Reported measurements

In the laboratory, USbSe (P4/nmm, PbFCl type, for U) shows an effective paramagnetic moment of 3.3 μB.

In the laboratory, U2Os3Al9 (Y2Co3Ga9 type, for U, along [010]) shows an effective paramagnetic moment of 2.96 μB.

According to lab measurements, AmAs (for Am) has an effective paramagnetic moment of 1.14 μB.

In the laboratory, NiO1.95 (powder, O3, metastable, delithiated, for Ni, 150 to 320 K) shows an effective paramagnetic moment of 0.93 μB.

In the laboratory, ErBa2Cu3O6.8 (ceramic, for Er) shows an effective paramagnetic moment of 9.1 μB.

According to lab measurements, ReF5 (from susceptibility at T, no Weiss correction, for Re, 170 K) has an effective paramagnetic moment of 1.15 μB.

According to lab measurements, NdB4 (powder, for Nd) has an effective paramagnetic moment of 3.61 μB.

In the laboratory, VF2(H2O)4 (for V, 290 K) shows an effective paramagnetic moment of 3.85 μB.

In the laboratory, Cs3Cr2Br9 (for Cr) shows an effective paramagnetic moment of 3.81 μB.

In the laboratory, ReF5Cl (from Curie-Weiss fit, for Re) shows an effective paramagnetic moment of 1.11 μB.

According to lab measurements, Lu0.976Ho0.024Ni2B2C (Curie-Weiss fit above 250 K, for Ho, in the basal plane) has an effective paramagnetic moment of 10.63 μB.

According to lab measurements, Cr2(SO4)3 (for Cr, 14 to 64 K) has an effective paramagnetic moment of 3.5 μB.